| compound | formation enthalpy [kJ/mol], measured |
|---|---|
| MgSO4(H2O)6 (C2/c, hexahydrite, 298 K) | -3083 |